Experimental results

composition, source, superconducting temperature [K]
"HoMo6S8 (R-3, Chevrel phase, rhombohedral)", measured, 2.2